Laboratory data

By experiment, one obtains for PbTiO3 (film, epitaxial, sputtered on (100) MgO) a static permittivity of 97. By experiment, one obtains for K0.44Bi0.44Ba0.12TiO3 (ceramic, tetragonal, at 10 kHz, lossy, tan delta 0.301, 298 K) a static permittivity of 529. Measurements on Li2SO4(H2O) (monoclinic, point group 2, neither constant stress nor constant strain, along X (11)) yield a static permittivity of 5.16. Measurements on RbHSO4 (orthorhombic, along b) yield a static permittivity of 8. By experiment, one obtains for HfSiO4 (amorphous) a static permittivity of 11. By experiment, one obtains for Ca(Eu0.5Ta0.5)O3 (ceramic, perovskite, microwave frequency) a static permittivity of 27. Measurements on BaTiO3 (tetragonal perovskite (4mm), along c) yield a static permittivity of 135. Measurements on Bi4Ti2.95(Mn0.3333Nb0.6667)0.05O12 (ceramic, at 1 MHz, 298 K) yield a static permittivity of 150. Measurements on CaCO3 (aragonite, field along vibration direction of greatest refractive index, greatest principal value) yield a static permittivity of 7.7. Measurements on BaGa0.2Fe11.8O19 (ceramic, M-type hexaferrite, radio frequency, sintered at 920 C with 3 wt% Bi2O3, about 4-7% porosity, 298 K) yield a static permittivity of 13.41. By experiment, one obtains for BaY0.3Bi0.2Nb0.5O3 (ceramic, microwave frequency) a static permittivity of 44.6. Measurements on Na2HAsO4(H2O)12 (first principal value, monoclinic crystal) yield a static permittivity of 7.26. By experiment, one obtains for Mg2P2O7 (ceramic, α, microwave frequency) a static permittivity of 6.1. Measurements on GaAs yield a static permittivity of 13.19. Measurements on Ba4Sm1.867Nd7.467Ti17.1Sn0.9O54 (ceramic, microwave frequency, sintered 1360 C for 12 h) yield a static permittivity of 80. By experiment, one obtains for CaF2 (Fm-3m, fluorite, 80 K) a static permittivity of 6.4. By experiment, one obtains for ZnO (unclamped, along a) a static permittivity of 8.67. Measurements on K0.67Ba0.33Ga1.33Ge2.67O8 (C2/m, ceramic, at ~13 GHz) yield a static permittivity of 6.9. By experiment, one obtains for Ba2Ti9O20 (ceramic, microwave frequency, EDTA-gel method, sintered 1275 C/3 h) a static permittivity of 38.3. Measurements on Si3N4 (amorphous) yield a static permittivity of 6.2. Measurements on Ba2Ti9O20 (ceramic, microwave frequency, EDTA-gel powder, sintered 1275 C/3 h) yield a static permittivity of 38.3. Measurements on PbNb2O6 (ceramic, piezoelectric ceramic) yield a static permittivity of 225. Measurements on BaTiO3 (ceramic, at 2450 MHz, 298 K) yield a static permittivity of 700. By experiment, one obtains for Pb0.46Ca0.54(Fe0.5Nb0.5)0.9Sn0.1O3 (ceramic, microwave frequency) a static permittivity of 87.8.